Laboratory data

compound, source, Debye temperature [K]
"Zr (P63/mmc, hcp, from specific heat between θ/2 and θ, calorimetric)", lab-measured, 250
"N2 (solid, for T near half the Debye temperature, calorimetric)", lab-measured, 70
LuAgCu4, lab-measured, 280
"Zr (from heat capacity near T = half theta, calorimetric)", lab-measured, 240